Values from experiment

| compound | monoclinic angle β [°], lab-measured |
|---|---|
| In8Pb1.6Bi4S19 (monoclinic) | 122 |
| KInSi1.32Sn0.68Se6 | 107 |
| Al5FeSi (β(AlFeSi), monoclinic) | 91 |
| CuO (tenorite) | 100 |